[experimental] Tl (conductivity, 273 K): resistivity = 18 μΩ cm
[experimental] Mn (I-43m, α, 273 K): resistivity = 138 μΩ cm
[experimental] Mg0.9954Sm0.0046 (polycrystal, solid solution, quenched from 510 C, undeformed): resistivity = 14.9 μΩ cm
[experimental] Cu0.882Ni0.118 (composition converted from weight percent): resistivity = 14.96 μΩ cm
[experimental] TaB2 (hexagonal): resistivity = 21 μΩ cm
[experimental] Cu0.480Ni0.520 (50 wt% Cu, 300 K): resistivity = 50.01 μΩ cm
[experimental] U (α, 99.93% pure, rolled, not annealed, 273 K): resistivity = 29.9 μΩ cm
[experimental] Au0.265Pd0.735 (100 K): resistivity = 19.4 μΩ cm
[experimental] VB2 (293 K): resistivity = 19 μΩ cm
[experimental] Pt0.8987Ir0.1013 (298 K): resistivity = 24.39 μΩ cm
[experimental] W (346 K): resistivity = 6.76 μΩ cm
[experimental] Nb (293 K): resistivity = 14.7 μΩ cm
[experimental] Pu (Im-3m, ε, 763 K): resistivity = 114 μΩ cm
[experimental] Nb0.96Cr0.04: resistivity = 19.2 μΩ cm
[experimental] TaC: resistivity = 30 μΩ cm
[experimental] Al (annealed): resistivity = 2.89 μΩ cm
[experimental] Au (fcc, 298 K): resistivity = 2.1 μΩ cm
[experimental] Cu0.903Zn0.097 (polycrystal, 273 K): resistivity = 3.66 μΩ cm
[experimental] Tl (electrical conductivity, 293 K): resistivity = 16 μΩ cm
[experimental] Be (total resistivity, 99.9+% pure, in the basal plane, 600 K): resistivity = 11.8 μΩ cm
[experimental] Ni0.488Fe0.512: resistivity = 45 μΩ cm
[experimental] Ti3SiC2 (ceramic): resistivity = 22.2 μΩ cm
[experimental] Mo (Im-3m, bcc, 1273 K): resistivity = 32 μΩ cm
[experimental] Au (99%+ purity, 293 K): resistivity = 2.4 μΩ cm
[experimental] Bi (298 K): resistivity = 107 μΩ cm
[experimental] Al (conductivity, 99.995% Al, highest value found, 293 K): resistivity = 2.65 μΩ cm
[experimental] Cu (listed as electrical conductivity, near room temperature, 298 K): resistivity = 1.67 μΩ cm
[experimental] As (273 K): resistivity = 26 μΩ cm
[experimental] Gd (hcp, 298 K): resistivity = 131 μΩ cm
[experimental] Rh (273 K): resistivity = 4.93 μΩ cm
[experimental] Np (orthorhombic): resistivity = 120 μΩ cm
[experimental] SrRuO3 (film, conductivity, real part at GHz frequencies, polycrystalline film on MgO, 300 K): resistivity = 435 μΩ cm